Measured properties

compound, source, bond length [Å]
"NaZn(OH)3 (equatorial bonds, for Zn-O)", experimental, 2
"NbI4 (short distance within Nb pairs, chain form, for Nb-Nb)", experimental, 3.3